Measured properties

Measurements on Ca3Al2(SiO4)3 (Ia-3d, grossular garnet, adiabatic, 300 K) yield a bulk modulus of 167.8 GPa.
Measurements on WC (P-6m2, WC-type (Bh), given as compressive modulus) yield a bulk modulus of 384 GPa.
By experiment, one obtains for GdSr2RuCu2O8 (P4/mmm, powder, tetragonal Gd-1212, Birch-Murnaghan fit to 32 GPa, B0' = 8.5, 298 K) a bulk modulus of 147 GPa.
By experiment, one obtains for CaF2 (from single-crystal elastic constants, 194.5 K) a bulk modulus of 86.5 GPa.
Measurements on Fe3O4 (Fd-3m, magnetite) yield a bulk modulus of 181 GPa.
Measurements on Mg2Pb (Fm-3m, Voigt average from measured stiffnesses) yield a bulk modulus of 38.6 GPa.
Measurements on GaAs (300 K) yield a bulk modulus of 75.2 GPa.
Measurements on Pd (corrected for zero-point effects) yield a bulk modulus of 195 GPa.
Measurements on HgIn2Te4 (I-42m, defect stannite, 77 K or room temperature) yield a bulk modulus of 29.9 GPa.
Measurements on Nb (bcc) yield a bulk modulus of 170.2 GPa.
By experiment, one obtains for Co2SiO4 (Fd-3m, spinel) a bulk modulus of 206 GPa.
By experiment, one obtains for SnTe (cubic, from single-crystal elastic constants, 150 K) a bulk modulus of 44.7 GPa.